Values from experiment

Q: What density has been measured for BrF2SbF6 (orthorhombic, X-ray density)?
A: 3.65 g/cm³.

Task: give the experimental result for TiSi (Pnma, FeB type).
Answer: density 4.21 g/cm³